Experimental results

composition	mean surface energy (experimental) [J/m²]
Ag (solid just below melting point, approximate)	1.2
TiO2 (ceramic)	0.75
Ni (crystal-vapour)	1.725
Ag (near melting point)	1.14
Mo (2673 K)	2.63
Fe2O3 (haematite, surface free energy in vacuo)	1.357
Pd (Fm-3m, fcc)	2.1
Ti (1873 K)	1.7
SiO2 (amorphous, 1373 K)	0.295
Cu	1.77
ZrO2 (monoclinic, surface enthalpy, nanocrystalline samples, area from XRD crystallite size)	4.2
Au (near melting point)	1.41
Al (average over unspecified orientations, 723 K)	1
Pt (high temperature, near melting point)	1.95
Ti (solid at melting point)	1.69
ZrO2 (powder, tetragonal, surface enthalpy, nanocrystalline, area from XRD crystallite size)	0.9